Measured properties

composition	Néel temperature (lab-measured) [K]
Cr2O3	307.3
MnTe2 (cubic)	84
USb2 (P4/nmm)	203
Gd2RhSi3 (AlB2-derived hexagonal)	14
TmRh4B4 (approximate)	0.6
CoO	293
RbFe(MoO4)2	4.1
La2CuO4 (ceramic, orthorhombically distorted K2NiF4 type, approximate, from flat susceptibility maximum; annealed in flowing oxygen, trace superconductivity)	210
Fe0.187Co0.813Cl2(H2O)2	14.8
NdCrO3	224
SmFeAsO (polycrystal, Fe sublattice, approximate onset of hyperfine splitting)	140
Fe2SiO4 (γ (spinel))	12
YbCuGe	4.2
FeF3 (R-3c, VF3 type, canted antiferromagnet, onset of weak ferromagnetism)	362
CeTl3 (Pm-3m, AuCu3 type)	3.8
DyCo2Ge2 (I4/mmm, ThCr2Si2 type)	16
FeO (Fm-3m, NaCl structure, sample is slightly iron-deficient)	198
CuMnAs	480
SrHo2O4 (Pnma, CaFe2O4 type, quasi-long-range order)	0.66
HoMn0.3Cr0.7O3 (Pnma, orthorhombic GdFeO3 type, lower of two Néel temperatures (Mn/Cr and Ho moments order separately))	10
Sm4Bi3	2.7
NiS (P63/mmc, NiAs type, approximate, sample dependent, first-order transition to paramagnetic metal)	240
UIrGe (Pnma, powder, TiNiSi type)	16.4
NdMn2Ge1.6Si0.4 (I4/mmm, polycrystal, ThCr2Si2 type, approximate; intralayer Mn antiferromagnetic ordering, paramagnetic above)	430